formula & method & thermal conductivity [W/(m K)] \\
\hline
Zn (pure, 173 K) & experiment & 114 \\
CaCl2(H2O)6 (nucleated, stabilized commercial product) & experiment & 1.09 \\